Experimental results

According to lab measurements, S (enthalpy of atomisation from standard state, 298 K) has a cohesive energy of 66 kcal/mol.
According to lab measurements, ZnS has a cohesive energy of 145 kcal/mol.
In the laboratory, Sb (heat of sublimation, 298 K) shows a cohesive energy of 61 kcal/mol.
According to lab measurements, Er (heat of formation of gaseous atoms) has a cohesive energy of 75 kcal/mol.
In the laboratory, TiO2 shows a cohesive energy of 435 kcal/mol.
In the laboratory, Ca shows a cohesive energy of 46 kcal/mol.
In the laboratory, Ge (heat of atomization at 300 K or melting point, whichever lower) shows a cohesive energy of 90 kcal/mol.
In the laboratory, Ge (heat of sublimation to monatomic gas at 298 K, 298 K) shows a cohesive energy of 89 kcal/mol.
In the laboratory, Dy (hcp, heat of sublimation at 25 C, 298 K) shows a cohesive energy of 70 kcal/mol.
In the laboratory, MgO (six-coordinate structure) shows a cohesive energy of 239 kcal/mol.
In the laboratory, B2O3 (0 K) shows a cohesive energy of 749 kcal/mol.
According to lab measurements, Mg (enthalpy of atomisation at 0 K, 0 K) has a cohesive energy of 35 kcal/mol.
According to lab measurements, Au (sublimation energy, 0 K) has a cohesive energy of 91 kcal/mol.
According to lab measurements, Rb (latent heat of vaporization) has a cohesive energy of 21 kcal/mol.
In the laboratory, Zr (heat of atomization at 25 C, 298 K) shows a cohesive energy of 146 kcal/mol.
According to lab measurements, Co (α, sublimation enthalpy at 298 K, 298 K) has a cohesive energy of 105 kcal/mol.
In the laboratory, Rb (enthalpy of atomization, 0 K) shows a cohesive energy of 20 kcal/mol.
According to lab measurements, Ba (heat of atomization) has a cohesive energy of 42 kcal/mol.
In the laboratory, Al (enthalpy of atomisation at 298 K, not 0 K, 298.15 K) shows a cohesive energy of 78 kcal/mol.
In the laboratory, SrI2 (298 K) shows a cohesive energy of 234 kcal/mol.
In the laboratory, Au (heat of sublimation, 0 K) shows a cohesive energy of 91 kcal/mol.
In the laboratory, Rh (enthalpy of atomization at 300 K, 300 K) shows a cohesive energy of 133 kcal/mol.
In the laboratory, Ir (enthalpy of atomization at 300 K, 300 K) shows a cohesive energy of 159 kcal/mol.
In the laboratory, RbCl (298 K) shows a cohesive energy of 153 kcal/mol.
In the laboratory, Al (enthalpy of formation of gaseous atom at 0 K, 0 K) shows a cohesive energy of 77 kcal/mol.
In the laboratory, MgO (0 K) shows a cohesive energy of 237 kcal/mol.
In the laboratory, Eu (bcc, heat of sublimation) shows a cohesive energy of 42 kcal/mol.
According to lab measurements, Sm (heat of sublimation at 25 °C, 298 K) has a cohesive energy of 49 kcal/mol.
In the laboratory, W (standard sublimation enthalpy) shows a cohesive energy of 200 kcal/mol.
In the laboratory, Pb (Fm-3m, ccp, enthalpy of atomization, 298 K) shows a cohesive energy of 47 kcal/mol.
According to lab measurements, Pd (enthalpy of atomization at 300 K, 300 K) has a cohesive energy of 90 kcal/mol.
According to lab measurements, Mo (sublimation enthalpy at 298 K, 298 K) has a cohesive energy of 156 kcal/mol.